Measured properties

In the laboratory, TiO2 (I41/amd, anatase, specific gravity of natural mineral) shows a density of 3.9 g/cm³. According to lab measurements, MoC (hexagonal) has a density of 8.88 g/cm³. According to lab measurements, Ga3Nd3Ge2S3O10 (hexagonal, calculated from X-ray cell) has a density of 5.435 g/cm³. According to lab measurements, Ca(UO2)2Si2O7(H2O)6 (P21, uranophane, calculated from X-ray cell) has a density of 3.85 g/cm³. According to lab measurements, Na2C2 (288 K) has a density of 1.58 g/cm³. In the laboratory, WS2 (tungstenite, hexagonal, 299 K) shows a density of 7.733 g/cm³. In the laboratory, Se (given as specific gravity) shows a density of 4.8 g/cm³. In the laboratory, Mg3(PO4)2 (farringtonite) shows a density of 2.76 g/cm³. According to lab measurements, U (tetragonal, high-temperature phase) has a density of 18.11 g/cm³. According to lab measurements, Si3N4 (P31c, α, X-ray density) has a density of 3.15 g/cm³. According to lab measurements, Fe4As2O11 (P-1, angelellite) has a density of 4.867 g/cm³. According to lab measurements, CoCl2(H2O)2 (298 K) has a density of 2.477 g/cm³. According to lab measurements, H2 (solid, 4 K) has a density of 0.088 g/cm³. In the laboratory, Pr6Si4S17 (triclinic, calculated from X-ray cell) shows a density of 4.016 g/cm³. According to lab measurements, Dy2(MoO4)3(H2O)4 (approximate, read from a figure) has a density of 4.17 g/cm³. According to lab measurements, La13Cu9V4O38.5 (P63/m, powder, X-ray density) has a density of 5.5227 g/cm³. In the laboratory, Mn3Al2Si3O12 (spessartite, garnet, 95 mol% spessartite, 298 K) shows a density of 4.195 g/cm³. According to lab measurements, CuFe2O4 (X-ray density) has a density of 5.42 g/cm³. According to lab measurements, Sb has a density of 6.58 g/cm³. According to lab measurements, Zr2PbC (P63/mmc, M2AX (211 MAX phase), theoretical density from lattice parameters) has a density of 9.2 g/cm³. In the laboratory, La3Ge1.48Se7 (hexagonal, calculated from X-ray cell) shows a density of 5.839 g/cm³. According to lab measurements, LuBr3 (trigonal) has a density of 5.17 g/cm³. In the laboratory, Ge (298 K) shows a density of 5.313 g/cm³. According to lab measurements, KAlSi3O8 (potassium feldspar) has a density of 2.58 g/cm³. In the laboratory, Na2Fe(CN)5(NO)(H2O)2 (orthorhombic) shows a density of 1.72 g/cm³. In the laboratory, AgGaGe5Se12 (orthorhombic γ-phase, calculated from X-ray cell) shows a density of 4.6886 g/cm³. According to lab measurements, Al (approximate, rounded value) has a density of 2.7 g/cm³. In the laboratory, Al(ClO4)3(H2O)6 (298 K) shows a density of 2.02 g/cm³. According to lab measurements, CrSb (hexagonal) has a density of 7.08 g/cm³. In the laboratory, BaF2 (cubic, 298 K) shows a density of 4.893 g/cm³. In the laboratory, MgB3O3(OH)5(H2O)5 (P-1, kurnakovite, measured specific gravity) shows a density of 1.847 g/cm³. In the laboratory, Na2(B(CN)3)(NH3)3 (orthorhombic, calculated from X-ray cell, 110 K) shows a density of 1.261 g/cm³.